Values from experiment

| compound | density [g/cm³], lab-measured |
|---|---|
| Zn2AsO4OH (adamite) | 4.5 |
| Ca3(AsO4)2 (powder, described as amorphous powder) | 3.62 |
| ZrO2 | 5.827 |
| K3Zr2H(Si3O9)2(H2O) (paraumbite) | 2.59 |
| Rh (rounded to integer) | 12 |
| Ca1.55Eu0.45MnO4 (orthorhombic, calculated from lattice constants) | 4.92 |
| Cs2MnCl4(H2O)2 (P-1, 293 K) | 3.23 |
| Pb8O2Zn(OH)6(SO4)4(H2O)6 (sulfatoredmondite, monoclinic) | 5.173 |
| KCr(SO4)2(H2O)12 (cubic alum, 288 K) | 1.826 |
| Y5Si3 | 4.514 |
| Cu(BrO3)2(H2O)6 (cubic) | 2.583 |
| KCl (initial density of shock specimen) | 1.98 |